Pt0.5462Ni0.4538 (polycrystal, annealed) by measurement -> resistivity 35 μΩ cm
Cd (drawn, 291 K) by measurement -> resistivity 7.5 μΩ cm